Values from experiment

composition & method & unit cell \\
\hline
DyNi3.1Ga1.9 (HoNi2.6Ga2.4 type) & experiment & a = 8.67 Å, c = 4.13 Å \\
Pd3P (cementite type, P-rich end of homogeneity range) & experiment & a = 5.98 Å, b = 7.44 Å, c = 5.164 Å \\
KFeF4 (orthorhombic, 298 K) & experiment & b = 7.59 Å \\
BAs (1168.4 K) & experiment & a = 4.801 Å \\
Ag3(HN2O2S)(NH3)(H2O) (Pcam setting, 108 K) & experiment & a = 11.813 Å, b = 9.665 Å, c = 6.578 Å \\
Ba2Si3O8 (monoclinic) & experiment & a = 12.478 Å \\
Ca2.5La0.5Mn2O7 (Ruddlesden-Popper n=2) & experiment & a = 19.315 Å, b = 5.368 Å, c = 5.34 Å \\
In3Sn (tetragonally deformed L1_2) & experiment & a = 4.94 Å, c = 4.4 Å \\
HCs3(TiO)3.5(GeO)0.5(GeO4)2.5(SiO4)0.5(H2O)4 (tetragonal pharmacosiderite, approximate value) & experiment & a = 11.2 Å \\
V40Ti28.4Cr23.6Fe8 (bcc) & experiment & a = 3.042 Å \\
Co (Im-3m, bcc) & experiment & a = 2.827 Å \\
Cu7As (algodonite, orthorhombic) & experiment & a = 2.59 Å, b = 4.55 Å, c = 4.23 Å \\
AgFe2S3 (sternbergite) & experiment & a = 11.6 Å, b = 12.675 Å, c = 6.63 Å \\
Fe3Si2O5(OH)4 (P31m, greenalite, synthetic) & experiment & a = 5.49 Å, c = 7.14 Å \\
Sr3Fe2O7 (I4/mmm, ceramic, n = 2 Ruddlesden-Popper, oxygen-deficient (7-delta), in N2, 1173 K) & experiment & a = 3.942 Å, c = 20.303 Å \\
PrCo2B2 (I4/mmm, 298 K) & experiment & c = 9.951 Å \\
H2 (hexagonal, para-hydrogen, 2 K) & experiment & a = 3.76 Å, c = 6.13 Å \\
C (carbolite I, hexagonal) & experiment & a = 11.92 Å, c = 10.62 Å \\
YBa2Cu3O6.75 (along c) & experiment & c = 11.7 Å \\
ZnAu3 (R1, tI64) & experiment & a = 5.586 Å, c = 33.4 Å \\
SrS & experiment & a = 6.019 Å \\
KI (Fm-3m, rock-salt, 298 K) & experiment & a = 7.07 Å \\
SbTeI (monoclinic, C2/m setting) & experiment & a = 13.701 Å, b = 4.242 Å, c = 9.2 Å \\
Mo2C (α, ζ-Fe2N type) & experiment & b = 6.004 Å, c = 5.199 Å \\